Values from experiment

Researchers measured Au5Sn (ζ') and found that its density is 16300 kg/m³.

When Ho2O3 (Ia-3, cubic) is measured, the density is 8310 kg/m³.

Researchers measured Al2O3 (γ (defect spinel)) and found that its density is 3400 kg/m³.

When C (amorphous, film, a-C, dc magnetron sputtered at 300 W) is measured, the density is 1730 kg/m³.

When Sn is measured, the density is 7280 kg/m³.

When AgCN (298 K) is measured, the density is 3950 kg/m³.

When Al72Pd19.5Mn8.5 (icosahedral quasicrystal) is measured, the density is 4800 kg/m³.

When Dy2O3 is measured, the density is 8300 kg/m³.

Researchers measured As2O3 (amorphous, 298 K) and found that its density is 3738 kg/m³.

When SrTiO3 (298 K) is measured, the density is 5110 kg/m³.

When Ti (at STP) is measured, the density is 4500 kg/m³.

Researchers measured Si (cubic m3m) and found that its density is 2332 kg/m³.

Researchers measured Al (commercially pure) and found that its density is 2704 kg/m³.

When Sm2SiO5 (P21/c) is measured, the density is 6550 kg/m³.

When Kr (solid, solid at melting point, 116.6 K) is measured, the density is 2823 kg/m³.

Researchers measured Co (at STP) and found that its density is 8860 kg/m³.